Task: give the experimental result for NiAl2O4 (1s, C 1s at 284.6 eV, for O).
Answer: core-level binding energy 530.6 eV